LiIO₃ has a 4.37 eV gap. For Li₂CdGeS₄, the gap is around 3.15 eV. What is the gap of Li₂Pt₃B? It has none, as it is a metal. How wide is the gap in LiLa₃GeS₇? It's 3.02 eV.